Task: give the experimental result for NiO (film, passive film, mobility gap).
Answer: optical gap 3.43 eV

Task: give the experimental result for C0.69H0.31 (amorphous, film, a-C:H, plasma deposited from cyclohexane, 400 V bias).
Answer: optical gap 1.44 eV

Task: give the experimental result for OsP2 (ceramic, diffuse reflectance, 298 K).
Answer: optical gap 1.2 eV

Q: What optical gap has been measured for NiS2 (Pa-3, pyrite)?
A: 0.27 eV.